As measured, Be (standard enthalpy of atomization) is found to have a cohesive energy of 324 kJ/mol.

Pt (enthalpy of atomization) was studied experimentally, and its cohesive energy equals 565 kJ/mol.

S (enthalpy of atomisation) was studied experimentally, and its cohesive energy equals 277 kJ/mol.

As measured, Sb (sublimation enthalpy at 298 K, 298 K) is found to have a cohesive energy of 264.4 kJ/mol.

As measured, Ir (fcc, atomisation enthalpy at 298 K, 298 K) is found to have a cohesive energy of 627.6 kJ/mol.

As measured, Al (enthalpy of atomisation at 298.15 K, 298 K) is found to have a cohesive energy of 332.6 kJ/mol.

As measured, AlCl3 (enthalpy of atomisation at 298 K, 298.15 K) is found to have a cohesive energy of 1395.6 kJ/mol.

Ba (heat of sublimation) was studied experimentally, and its cohesive energy equals 185.2 kJ/mol.

Sb (enthalpy of atomization at 25 C, 298 K) was studied experimentally, and its cohesive energy equals 262 kJ/mol.

As measured, Bi (sublimation enthalpy to atoms) is found to have a cohesive energy of 209.6 kJ/mol.

As measured, Ca (enthalpy of atomization) is found to have a cohesive energy of 177.7 kJ/mol.

Cs was studied experimentally, and its cohesive energy equals 78 kJ/mol.

SnCl2 (enthalpy at 298 K, per formula unit, 298.15 K) was studied experimentally, and its cohesive energy equals 870.6 kJ/mol.

Pu (atomisation enthalpy at 298 K, 298 K) was studied experimentally, and its cohesive energy equals 364.4 kJ/mol.

Nb (enthalpy of atomisation at 298.15 K, 298 K) was studied experimentally, and its cohesive energy equals 753 kJ/mol.

As measured, B (standard enthalpy of atomisation from the element's standard state, not 0 K energy) is found to have a cohesive energy of 565 kJ/mol.